Measured properties

Mg3Si4O10(OH)2 (talc, natural, 298 K) | measured | thermal conductivity 5.19 W/(m K)
Cu1.94Se0.5S0.5 (polycrystal, p-type, approximate, hot pressed, 1000 K) | measured | thermal conductivity 0.6 W/(m K)
UO2 (Fm-3m, fluorite, 298 K) | measured | thermal conductivity 8.68 W/(m K)
CaCO3 (calcite, along c, 323 K) | measured | thermal conductivity 3.4 W/(m K)
SiO2 (amorphous, film) | measured | thermal conductivity 1.07 W/(m K)
Sn (β (white), 293 K) | measured | thermal conductivity 62.8 W/(m K)
Pt (pure, 373 K) | measured | thermal conductivity 72.51 W/(m K)
Gd (polycrystal, 150 K) | measured | thermal conductivity 13 W/(m K)
Ti2AlC (lattice part, 1300 K) | measured | thermal conductivity 16 W/(m K)
V (600 K) | measured | thermal conductivity 34.2 W/(m K)
UO2 (uraninite, cubic, 773 K) | measured | thermal conductivity 5.1 W/(m K)
Al2O3 (ceramic, 99.5% Al2O3 ceramic, 573 K) | measured | thermal conductivity 15.91 W/(m K)
Na (polycrystal, 100 K) | measured | thermal conductivity 147 W/(m K)
TiS (α) | measured | thermal conductivity 4.81 W/(m K)
Ti3SiC2 (312 MAX phase, lattice part, 298 K) | measured | thermal conductivity 3.8 W/(m K)
Al2O3 (sapphire) | measured | thermal conductivity 41.8 W/(m K)
Ca3Al2Si3O12 (grossular garnet, average of literature measurements, mostly 20-35 C, 298 K) | measured | thermal conductivity 5.4 W/(m K)
Zr (298 K) | measured | thermal conductivity 24 W/(m K)
KAlSi3O8 (microcline, 298 K) | measured | thermal conductivity 2.47 W/(m K)
Al2O3 (R-3c, ceramic, corundum, brick, density 3.75 g/cm3, not fully dense, 1473 K) | measured | thermal conductivity 4.768 W/(m K)
Sb (573.15 K) | measured | thermal conductivity 15.817 W/(m K)
Al69.7Ni20.3Co10 (decagonal quasicrystal, along periodic axis, along c, 298 K) | measured | thermal conductivity 22 W/(m K)
Ar (solid, 84 K) | measured | thermal conductivity 0.4 W/(m K)
Nd2S3 (β, approximate, 373 K) | measured | thermal conductivity 1.7 W/(m K)
Pb0.5In0.5 (approximate, composition from weight percent, 273 K) | measured | thermal conductivity 20.2 W/(m K)
ThC2 (573 K) | measured | thermal conductivity 20.9 W/(m K)
Pb0.98Cd0.02Se (7.6e+19 carriers per cm³, face-centred cubic, lattice part, n-type, 1% Sb-doped, 298 K) | measured | thermal conductivity 2.13 W/(m K)
Cu (solid) | measured | thermal conductivity 397 W/(m K)
Mo0.817W0.183 (0.01 mass% C, 673 K) | measured | thermal conductivity 120 W/(m K)
Fe (273 K) | measured | thermal conductivity 73.27 W/(m K)
Sn | measured | thermal conductivity 59 W/(m K)
B4.3C | measured | thermal conductivity 30 W/(m K)